Measured properties

[experimental] GaN (carbon-related, for C): defect level above the valence band = 0.86 eV
[experimental] Ge (double acceptor, second ionization, for Zn): defect level above the valence band = 0.09 eV
[experimental] InP (Fe3+/Fe2+ transition, 5E ground state of Fe2+, optical threshold, semi-insulating, for Fe): defect level above the valence band = 0.78 eV
[experimental] CdTe (acceptor, Te site, for As): defect level above the valence band = 0.1 eV
[experimental] Si (acceptor, for Al): defect level above the valence band = 0.072 eV
[experimental] Si (donor, for Hg): defect level above the valence band = 0.33 eV
[experimental] GaN (acceptor, -/0 transition, N site, for C): defect level above the valence band = 0.916 eV
[experimental] Si (labelled D (electron trap), implanted impurity, for Na): defect level above the valence band = 0.35 eV
[experimental] Ge (acceptor ionization energy, for Ga): defect level above the valence band = 0.011 eV
[experimental] Si (donor, for Co, 220 to 300 K): defect level above the valence band = 0.4 eV
[experimental] Si (for Zn): defect level above the valence band = 0.3 eV
[experimental] SiC (6H, deep donor, V4+/V5+ (D0/D+), quasicubic Si sites, optical threshold, for V): defect level above the valence band = 1.6 eV
[experimental] GaAs (single acceptor (0/-), for Fe): defect level above the valence band = 0.46 eV
[experimental] GaAs (acceptor, extrapolated to zero concentration, for Ge): defect level above the valence band = 0.0398 eV
[experimental] Ge (acceptor, dislocation-free high-purity material, for divacancy-hydrogen complex): defect level above the valence band = 0.072 eV
[experimental] Si (acceptor, for Be): defect level above the valence band = 0.1915 eV